Experimental results

composition	refractive index (measured)
(NH4)3IrCl6(H2O) (at 589 nm, greatest principal value)	1.7
SrCO3 (at 589 nm, strontianite, aragonite type, low end of mineral range, Ca- and Ba-poor, least principal value)	1.5
As2S3 (at 671 nm, orpiment, lithium line, greatest principal value)	3
CdGeAs2 (I-42d, at 10000 nm, chalcopyrite, in the basal plane)	3.5
RbIn(SO4)2(H2O)12 (at 589 nm)	1.5
Zn4(PO4)2(OH)2(H2O)3 (at 589 nm, spencerite, middle principal value)	1.6
As2S3 (at 671 nm, orpiment, Li light, greatest principal value)	3
Pd (film, at 1500 nm, indicative, varies with preparation)	2.9